Values from experiment

According to lab measurements, Ca0.5Ti2(PO4)3 (kosnarite) has a unit cell of a = 8.361 Å, c = 21.997 Å.
In the laboratory, GdPaO4 (Fm-3m, fluorite type) shows a unit cell of a = 5.403 Å.
In the laboratory, Np4O4S3 (monoclinic) shows a unit cell of a = 4.07 Å, b = 6.76 Å, c = 3.89 Å.
In the laboratory, Ba3MgNb2O9 (ceramic, perovskite) shows a unit cell of a = 5.776 Å, c = 7.089 Å.
According to lab measurements, ZnO (P63mc, film, wurtzite, spray pyrolysis on glass at 400 C) has a unit cell of a = 3.24 Å, c = 5.201 Å.
According to lab measurements, F (C34, below 45.6 K) has a unit cell of a = 5.5 Å, b = 3.28 Å, c = 7.28 Å.
According to lab measurements, EuBa2Cu3O7 (123, O7-delta) has a unit cell of a = 3.897 Å, b = 3.838 Å, c = 11.707 Å.
According to lab measurements, SnS2 (P-3m1, CdI2 type) has a unit cell of a = 3.62 Å, c = 5.85 Å.
According to lab measurements, CaSO4 (anhydrite) has a unit cell of a = 6.245 Å, b = 6.995 Å, c = 6.993 Å.
According to lab measurements, NiBr2 (Wechselstruktur (alternating CdCl2/CdI2 layer stacking), hexagonal cell with Z = 3) has a unit cell of c = 18.24 Å.
According to lab measurements, La3.6Ba2.4Cu1.8O9.6 (P4/mbm, powder) has a unit cell of a = 6.862 Å, c = 5.871 Å.
According to lab measurements, BaAl2Si2O8 (P6/mmm, α, hexagonal, true cell probably orthorhombic) has a unit cell of a = 5.293 Å, c = 7.79 Å.
In the laboratory, GeSe (SnS type) shows a unit cell of b = 3.852 Å.
According to lab measurements, LaS2 (P4/nmm, tetragonal (pseudocubic)) has a unit cell of a = 4.09 Å, c = 8.19 Å.
In the laboratory, Cu2ZnSnSe4 (tetragonal) shows a unit cell of a = 5.688 Å.
In the laboratory, YOF (R-3m, rhombohedral, hexagonal axes, stoichiometric) shows a unit cell of a = 3.797 Å, c = 18.89 Å.
According to lab measurements, Zn4(BO2)6O (sodalite type) has a unit cell of a = 7.466 Å.
According to lab measurements, Au2InTi (Fm-3m, powder, Cu2AlMn type, major phase of a two-phase alloy) has a unit cell of a = 6.527 Å.
In the laboratory, Ag2S (hi-argentite (I), cubic, 873 K) shows a unit cell of a = 6.269 Å.
According to lab measurements, V (Im-3m, bcc) has a unit cell of a = 3.033 Å.
In the laboratory, K2UO4 (I4/mmm, K2NiF4 type) shows a unit cell of a = 4.332 Å, c = 13.138 Å.
According to lab measurements, In2O3 (298 K) has a unit cell of a = 10.117 Å.
According to lab measurements, WO3 (triclinic, phase stable between about -40 and 17 C) has a unit cell of a = 7.3 Å, b = 7.52 Å, c = 7.69 Å.
According to lab measurements, NH4H2AsO4 (298 K) has a unit cell of a = 7.694 Å.
According to lab measurements, Al2O3 (theta, monoclinic) has a unit cell of a = 5.63 Å, c = 11.86 Å.
According to lab measurements, MnMg6O8 (cubic, defect NaCl structure with ordered vacancies) has a unit cell of a = 8.38 Å.
In the laboratory, Cu1.79S (digenite, deformed fluorite, cubic, Cu-rich side, 298 K) shows a unit cell of a = 5.569 Å.
In the laboratory, AlAsO4 (orthorhombic, high-pressure phase prepared at 4-7 GPa) shows a unit cell of a = 5.54 Å, b = 8.251 Å, c = 6.024 Å.
According to lab measurements, Ni2MnGa0.88Cu0.12 (I4/mmm, polycrystal, D0_22 tetragonal martensite, 298 K) has a unit cell of a = 3.892 Å, c = 6.511 Å.
According to lab measurements, YVO4 (I41/amd, zircon) has a unit cell of a = 7.123 Å, c = 6.291 Å.
In the laboratory, Ta0.28B0.72 (P6/mmm, AlB2 type, high-boron composition of TaB2 phase) shows a unit cell of a = 3.06 Å.
According to lab measurements, Th0.0603U0.9397Be13 has a unit cell of a = 10.264 Å.